CuWO4
Band gap: 2.3 eV

LaCuOTe
Band gap: 2.31 eV

H2O
Band gap: 7.4 eV

Sm2O3
Band gap: 5.0 eV